Values from experiment

| formula | static permittivity, measured |
|---|---|
| Ba3MgNb0.5Ta1.5O9 (ceramic, microwave frequency) | 25.5 |
| Ge (at 1 MHz, 298 K) | 16 |
| CuSO4(H2O) | 7 |
| Al2O3 (ceramic) | 9.35 |
| S (Fddd, orthorhombic, principal axis III, greatest principal value) | 4.773 |
| LiNbO3 (unclamped, congruent, 2 mol% ZrO2, along a, 298 K) | 72 |
| BN (hexagonal, pyrolytic, at 1 MHz, along c) | 2.5 |
| MgCO3 (R-3c, magnesite) | 7 |
| KBrO3 (R3m, trigonal, at 2 MHz) | 7.9 |
| BaTiO3 (tetragonal perovskite, approximate, along polar axis, along c, 298 K) | 160 |
| Ba0.5Sr1.5FeVO6 (double perovskite, 298 K) | 250.7 |
| BaTi4O9 (ceramic, microwave frequency) | 37 |
| BaTiO3 (tetragonal perovskite, along a) | 3000 |
| SrCu3Ti4O12 | 200 |
| NdNbO4 (ceramic, microwave frequency) | 19.6 |
| Ba3MgTa2O9 (ceramic, complex perovskite, microwave, about 10 GHz, doped with 1 mol% Mn) | 25 |
| Ba3Zr0.0645Zn0.816Ni0.1625Ta1.957O9 (ceramic, sintered at 1510 C) | 29 |
| LiTaO3 (constant stress (free), along a) | 53 |
| Ba2Ti9O20 (ceramic, microwave, at 4.5 GHz) | 40 |
| BaTiO3 (tetragonal, [111]-poled multidomain, 6.5 um domains, constant stress, along [111], 298 K) | 2441 |
| GaN (P63mc, film, wurtzite, Mg-doped homoepitaxial layer, from slope of pair energy against reciprocal separation, low temperature) | 9.6 |
| Pb5Nb10O30 (ceramic, tungsten bronze, 298 K) | 225 |
| Ba3MgTa2O9 (ceramic, perovskite, microwave frequency) | 24 |
| AlN (ceramic, at 1 kHz, 298 K) | 8.9 |